Reported measurements

- NiO (cubic): melting point (measured) 2257 K
- MgSiO3: melting point (measured) 1850 K
- Ni3Al: melting point (measured) 1660 K
- Nb2O5: melting point (measured) 1761 K
- TaN: melting point (measured) 3361 K
- CO (solid): melting point (measured) 68.1 K
- LiClO4: melting point (measured) 509.15 K
- HBO2 (γ, cubic): melting point (measured) 509.15 K
- Mg2Sn: melting point (measured) 1044.6 K
- VN (cubic): melting point (measured) 2303 K
- Ar (solid, at 1 atm): melting point (measured) 83.95 K
- InP (stoichiometric): melting point (measured) 1340 K